Measured properties

MgSiO3 (298 K) | experimental | heat capacity 20 cal/(mol K)
CaMg(CO3)2 (299 to 372 K) | experimental | heat capacity 40 cal/(mol K)
Hf (hcp, 298.15 K) | experimental | heat capacity 6.2 cal/(mol K)
SnTe (298 K) | experimental | heat capacity 12 cal/(mol K)
MoCl4 (298 K) | experimental | heat capacity 31 cal/(mol K)
SrCl2 (α, 298 K) | experimental | heat capacity 18 cal/(mol K)
MgB12 (293 K) | experimental | heat capacity 36 cal/(mol K)
Cr (bcc, 298 K) | experimental | heat capacity 5.5 cal/(mol K)
Rh (Fm-3m, fcc, 298 K) | experimental | heat capacity 6 cal/(mol K)
C (Fd-3m, diamond, 306 K) | experimental | heat capacity 1.6 cal/(mol K)
ZnWO4 (298 K) | experimental | heat capacity 29 cal/(mol K)
Sb2Te3 (298 K) | experimental | heat capacity 31 cal/(mol K)
Fe0.95O (wustite, 298 K) | experimental | heat capacity 12 cal/(mol K)
MoO3 (298 K) | experimental | heat capacity 18 cal/(mol K)
Hf (α, 298.15 K) | experimental | heat capacity 6.2 cal/(mol K)
Mg (298 K) | experimental | heat capacity 5.7 cal/(mol K)
C (Fd-3m, diamond, 298 K) | experimental | heat capacity 1.4 cal/(mol K)
WO3 (298 K) | experimental | heat capacity 17 cal/(mol K)
Nb (293 K) | experimental | heat capacity 6 cal/(mol K)
ErCl3 (298 K) | experimental | heat capacity 24 cal/(mol K)
Ni3S2 (interpolated from measured points, 298 K) | experimental | heat capacity 28 cal/(mol K)
Ca3Si2O7 (rankinite, 298 K) | experimental | heat capacity 51 cal/(mol K)
PdO (291 K) | experimental | heat capacity 7.4 cal/(mol K)
U3O8 (mean value over a temperature interval, 295 K) | experimental | heat capacity 60 cal/(mol K)